Reported measurements

[measured] Rb: work function = 2.17 eV
[measured] Cd (flagged relatively uncertain): work function = 4.22 eV
[measured] Ba (bcc): work function = 2.48 eV
[measured] Hf (cubic, high-temperature phase, wire heated in vacuum): work function = 3.53 eV
[measured] C (graphite, spacecraft surface material): work function = 4.7 eV
[measured] SnSe (film, (001) face): work function = 4.18 eV
[measured] W ((421) face, 78 K): work function = 4.35 eV
[measured] Si ((111) face, n-type, 7x7 reconstructed, low temperature, flat band): work function = 4.5 eV
[measured] W (Im-3m, (100) face, bcc): work function = 4.65 eV
[measured] LaB6 (effective Richardson value with fitted prefactor A): work function = 2.66 eV
[measured] Re (polycrystal, clean ribbon in high vacuum, surface predominantly (0001)): work function = 5.4 eV
[measured] CuGaSe2 (film, p-type, Ga-rich film cross-section, 15 min Ar-ion sputtered, under 442 nm illumination (near flat band)): work function = 4.96 eV
[measured] Ba (Im-3m, polycrystal, bcc): work function = 2.49 eV
[measured] Zr: work function = 3.93 eV
[measured] W ((110) face): work function = 5.44 eV
[measured] Fe (film, evaporated in ultra-high vacuum): work function = 4.58 eV
[measured] Al (film, polycrystalline): work function = 4.28 eV
[measured] Th: work function = 3.67 eV
[measured] Pd (fcc): work function = 5.12 eV
[measured] Ag (typical value, 293 K): work function = 4.3 eV
[measured] W (polycrystal, clean): work function = 4.52 eV
[measured] ZnO ((10-10) face, polished and annealed): work function = 4.05 eV
[measured] W (thermionic (Richardson) value for electron-gun filament): work function = 4.5 eV
[measured] Ag ((110) face): work function = 4.5 eV
[measured] W ((111) face, from emission characteristics): work function = 4.43 eV
[measured] Pt (fcc): work function = 5.32 eV
[measured] Hf (polycrystal, Richardson plot value, fitted with A): work function = 3.6 eV
[measured] ZrC (thermionic cathode material): work function = 3.39 eV
[measured] Te (bulk crystalline, thermoelectric work function): work function = 4.73 eV
[measured] Sr (average of many determinations): work function = 2.35 eV
[measured] Cu (clean surface): work function = 4.48 eV